Laboratory data

## KAu(CN)2Br2 (relative to 197Pt/Pt source, liquid helium temperature, for Au)
Measured results
isomer shift: 2.7 mm/s

## GdF3 (155Gd 87 keV line, absorber relative to source of Gd in Sm metal, for Gd)
Measured results
isomer shift: 0.51 mm/s

## Sb2O3 (amorphous, relative to 121Sb in SnO2, for Sb, 80 K)
Measured results
isomer shift: -11.35 mm/s

## CaLaBaCu2.79Fe0.21O7 (P4/mmm, relative to metallic Fe at RT; doublet E, Fe clusters in Cu(1) sites, for Fe, 298 K)
Measured results
isomer shift: -0.033 mm/s

## Fe7Si8O22(OH)2 (grunerite, relative to Fe foil, Fe2+ at M(1),M(2),M(3), for Fe, 298 K)
Measured results
isomer shift: 1.16 mm/s

## Fe2O3 (γ, tetrahedral site, relative to sodium nitroprusside, for Fe, 300 K)
Measured results
isomer shift: 0.53 mm/s

## AuSe (powder, α, against Pt metal source, Au(I) site, alternative nested doublet fit, for Au)
Measured results
isomer shift: 1.06 mm/s

## I2Cl6 (129I, relative to ZnTe, for I, 77 K)
Measured results
isomer shift: 3.5 mm/s

## Cu0.91Fe0.09O (powder, monoclinic, relative to alpha-Fe, both Fe3+ doublets, crystallites about 37-40 nm, for Fe, 298 K)
Measured results
isomer shift: 0.35 mm/s

## ErFe4B (against 166Ho source in Y0.6Ho0.4H2, for Er, 4.2 K)
Measured results
isomer shift: 0.37 mm/s

## FeN0.099 (austenite (fcc), vs α-Fe at RT; Fe with no N neighbour; random-structure fit, for Fe)
Measured results
isomer shift: 0.01 mm/s

## Na3Fe(SO4)3 (powder, hexagonal, relative to metallic iron, for Fe, 298 K)
Measured results
isomer shift: 0.46 mm/s

## Np (relative to NpO2; site with smaller quadrupole interaction, for Np, 4.2 K)
Measured results
isomer shift: 1.3 mm/s

## FeCl2(H2O)1 (relative to Fe metal, for Fe, 298 K)
Measured results
isomer shift: 1.13 mm/s

## Fe4C (Fe4N type, against alpha-Fe; cube-face Fe site; ordered regions in aged martensite, for Fe, 80 K)
Measured results
isomer shift: 0.096 mm/s

## K2Fe(Fe(CN)6) (Prussian White, relative to bcc Fe; high-spin Fe2+ site bonded to N, for Fe)
Measured results
isomer shift: 1.16 mm/s

## FeO (powder, wüstite, against α-Fe at 298 K; minor phase, uncertainty 0.20, for Fe, 298 K)
Measured results
isomer shift: 0.94 mm/s

## Sn (β, relative to Ni21Sn2B6 source, source also cooled, for Sn, 80 K)
Measured results
isomer shift: 1.057 mm/s

## FeGe (P6/mmm, hexagonal B35 (CoSn type), relative to iron, for Fe, 298 K)
Measured results
isomer shift: 0.29 mm/s

## TeO3 (β, against 125I/Cu, at liquid nitrogen temperature, for Te)
Measured results
isomer shift: -1.19 mm/s

## Al0.2Ga0.8N (film, relative to α-Fe; mean, dilute implanted 57Fe probe, high-spin Fe2+ on Ga/Al site near N vacancies, 0.6 T applied, for Fe, 298 K)
Measured results
isomer shift: 0.58 mm/s

## Ni0.8Fe0.2H0.846 (fcc, relative to 57Co in Rh source at 4.2 K, for Fe, 4.2 K)
Measured results
isomer shift: 0.338 mm/s

## Fe(OH)2 (relative to sodium nitroprusside (SNP), for Fe)
Measured results
isomer shift: 1.44 mm/s

## SnCl4 (relative to SnO2, for Sn, 77 K)
Measured results
isomer shift: 0.82 mm/s

## K4Ru(CN)6 (relative to Ru metal at 4.2 K, for Ru, 4.2 K)
Measured results
isomer shift: -0.24 mm/s

## NaSb(OH)6 (relative to 121Sb in SnO2, for Sb, 80 K)
Measured results
isomer shift: 0.5 mm/s

## Al6Fe (relative to alpha-iron, for Fe)
Measured results
isomer shift: 0.22 mm/s

## CaLaBaCu2.88Fe0.12O7 (P4/mmm, relative to metallic Fe at RT; doublet B, Fe at Cu(1) site, fivefold pyramidal oxygen coordination, for Fe, 298 K)
Measured results
isomer shift: 0.06 mm/s

## Fe0.9O (against metallic Fe; Fe2+ site A, for Fe, 297 K)
Measured results
isomer shift: 0.91 mm/s

## ZnFe2O4 (Fd-3m, spinel, relative to metallic Fe; paramagnetic, stoichiometric, for Fe)
Measured results
isomer shift: 0.358 mm/s

## CaF2 (against TmAl2, 170Yb, dilute Yb2+ impurity, for Yb, 4.2 K)
Measured results
isomer shift: -0.274 mm/s

## FeOOH (β, relative to sodium nitroprusside, for Fe, 300 K)
Measured results
isomer shift: 0.64 mm/s